Measured properties

formula & method & shear modulus [GPa] \\
\hline
Ho (polycrystal, 298 K) & experiment & 27 \\
Ti2O3 (R-3c, α-Al2O3 type, Hill average of single-crystal constants, 296 K) & experiment & 95 \\
Mg (maximum over directions, along 44.5 deg from c) & experiment & 18 \\
Pd77.5Cu6Si16.5 (amorphous, 298 K) & experiment & 33 \\
Al (fcc, minimum over crystal directions) & experiment & 24 \\
Zr & experiment & 37 \\
(Mg0.91Fe0.09)2SiO4 (Fd-3m, ringwoodite, 298 K) & experiment & 120 \\
Si (Voigt average from single-crystal elastic constants) & experiment & 68 \\
Au (averaged experimental value referred to 0 K, 0 K) & experiment & 30 \\
Ca5(PO4)3OH (ceramic, hydroxyapatite, dense, sintered at atmospheric pressure) & experiment & 42 \\
BeO (ceramic, typical, 99% BeO ceramic) & experiment & 140 \\
V (low reliability) & experiment & 47 \\
CaMgSi2O6 (diopside, isotropic mean value for mineral) & experiment & 64 \\
C (amorphous, film, ta-C, 88% sp3, hydrogen-free) & experiment & 337 \\
Fe (298 K) & experiment & 83 \\
Ba3B6O12 & experiment & 11 \\
W (Im-3m, bcc) & experiment & 161 \\
Ca5(PO4)3OH (hydroxyapatite, mineral) & experiment & 44 \\
Hf0.9Y0.2O2.1 (Fm-3m, fluorite, Hill average of measured single-crystal constants, 298 K) & experiment & 90 \\
(Y2O3)0.995(ThO2)0.005 (ceramic, Y2O3 doped with 0.5 mol% ThO2) & experiment & 67 \\
C (diamond, Voigt average from single-crystal elastic constants) & experiment & 536 \\
Ti3GeC2 (polycrystal, 298 K) & experiment & 145 \\
TiBe12 & experiment & 128 \\
Al (isotropic, typical value, 298 K) & experiment & 26 \\
UO2 (uraninite, 298 K) & experiment & 83 \\
Pt0.749Rh0.251 (polycrystal, wire, 492 K) & experiment & 63 \\
Ca3Al2(SiO4)3 (grossular garnet, 300 K) & experiment & 107 \\
MgSiO3 (Pnma, orthorhombic perovskite, isotropic average, 298 K) & experiment & 184 \\
Fe (approximate) & experiment & 77 \\
Al2SiO5 (Pnma, sillimanite, Hill average from single-crystal elastic constants, 298 K) & experiment & 93 \\
Ta (fiber) & experiment & 69 \\
TiC (single-crystal shear modulus on the glide plane) & experiment & 187 \\